Q: What magnetic order has been measured for KCuF3 (one-dimensional antiferromagnet)?
A: antiferromagnetic.

Task: give the experimental result for FeCl3 (anhydrous, helical order).
Answer: magnetic order antiferromagnetic

Q: What magnetic order has been measured for Fe2O3 (maghemite (γ), spinel)?
A: ferrimagnetic.

Task: give the experimental result for FeAsO4 (powder, incommensurate magnetic structure, 4.2 K).
Answer: magnetic order antiferromagnetic

Task: give the experimental result for TbMn6Sn6 (P6/mmm, HfFe6Ge6 type).
Answer: magnetic order ferrimagnetic

Task: give the experimental result for USb (Fm-3m, NaCl structure, type I, moments along [001]).
Answer: magnetic order antiferromagnetic

Q: What magnetic order has been measured for VPt3 (atomically ordered)?
A: ferrimagnetic.

Q: What magnetic order has been measured for BiFeO3 (bulk, 298 K)?
A: antiferromagnetic.

Task: give the experimental result for Pr.
Answer: magnetic order antiferromagnetic

Q: What magnetic order has been measured for EuO (Heisenberg)?
A: ferromagnetic.

Q: What magnetic order has been measured for Co3Sn2S2?
A: ferromagnetic.

Task: give the experimental result for CrCl2 (distorted rutile).
Answer: magnetic order antiferromagnetic

Task: give the experimental result for CrI3 (bulk).
Answer: magnetic order ferromagnetic

Q: What magnetic order has been measured for GdBa2Cu3O7?
A: antiferromagnetic.

Q: What magnetic order has been measured for Fe2O3 (α, easy-plane anisotropy)?
A: antiferromagnetic.

Q: What magnetic order has been measured for UN (Fm-3m, NaCl type, type AFM-I)?
A: antiferromagnetic.

Task: give the experimental result for HoCo4B4.
Answer: magnetic order antiferromagnetic

Task: give the experimental result for LiFePO4 (Pnma, olivine).
Answer: magnetic order antiferromagnetic

Task: give the experimental result for ErAl3 (R-3m, α).
Answer: magnetic order antiferromagnetic

Q: What magnetic order has been measured for ScMn6Sn6 (P6/mmm, HfFe6Sn6 type, helical, ferromagnetic Mn (001) planes)?
A: antiferromagnetic.

Q: What magnetic order has been measured for FePd3 (ordered alloy)?
A: ferromagnetic.

Task: give the experimental result for KFe3(SO4)2(OH)6 (jarosite, planar 120 degree structure).
Answer: magnetic order antiferromagnetic

Task: give the experimental result for YMnO3 (P63cm, hexagonal, for Mn).
Answer: magnetic order antiferromagnetic

Task: give the experimental result for Nd(Co0.45Fe0.55)9Si2 (I41/amd, polycrystal, BaCd11-derived tetragonal).
Answer: magnetic order ferromagnetic